Values from experiment

Researchers measured AlAs (F-43m, zincblende) and found that its zone-centre LO phonon is 12 THz.

Researchers measured Ge (Fd-3m, diamond, degenerate LO/TO mode, 300 K) and found that its zone-centre LO phonon is 9 THz.

When AlN is measured, the zone-centre LO phonon is 28 THz.

Researchers measured C (Fd-3m, diamond, degenerate TO/LO mode, 300 K) and found that its zone-centre LO phonon is 40 THz.